Experimental results

[measured] Sc: work function = 3.5 eV